Values from experiment

| formula | activation energy of ionic conduction [eV], experimental |
|---|---|
| (ZrO2)0.91(Y2O3)0.09 (cubic fluorite, for O) | 0.8 |